Reported measurements

Task: give the experimental result for ZrO2 (monoclinic, given as specific gravity).
Answer: density 5.7 g/cm³

Task: give the experimental result for Hg4SiS6 (monoclinic).
Answer: density 6.7 g/cm³

Q: What density has been measured for Al2O3 (sapphire, Ti-doped laser crystal)?
A: 4 g/cm³.

Q: What density has been measured for Be(OH)2 (behoite (β))?
A: 1.9 g/cm³.

Q: What density has been measured for CoCO3 (cobalticalcite)?
A: 4.2 g/cm³.

Q: What density has been measured for MgCO3(H2O)3 (Pmmm, orthorhombic)?
A: 1.8 g/cm³.

Q: What density has been measured for Cu?
A: 8.9 g/cm³.

Q: What density has been measured for Pb (commercial purity (chemical lead))?
A: 11 g/cm³.